Values from experiment

As measured, In0.53Ga0.47As (film, 2.3e+16 carriers per cm³, not intentionally doped, n-type, LPE on semi-insulating InP, Hall, 77 K) is found to have an electron mobility of 16300 cm²/(V s). As measured, HgTe (film, 3e+16 carriers per cm³, epitaxial, pyrolytic growth at 440 C, Hall, 77 K) is found to have an electron mobility of 110000 cm²/(V s). PbS (300 K) was studied experimentally, and its electron mobility equals 800 cm²/(V s). As measured, SnO2 (film, F-doped, APCVD, hydrogen plasma treated) is found to have an electron mobility of 70 cm²/(V s). As measured, GaAs (film, 6.6e+14 carriers per cm³, undoped n-type vapour-grown epitaxial layer, Hall, 300 K) is found to have an electron mobility of 6300 cm²/(V s). CdS (P63mc, wurtzite, 298 K) was studied experimentally, and its electron mobility equals 390 cm²/(V s). Si (Fd-3m, diamond, 298 K) was studied experimentally, and its electron mobility equals 1750 cm²/(V s). Pb0.995Sn0.005Te0.997I0.003 (Fm-3m, 6.1e+19 carriers per cm³, rock-salt, n-type, iodine-doped, Hall, 298 K) was studied experimentally, and its electron mobility equals 612 cm²/(V s).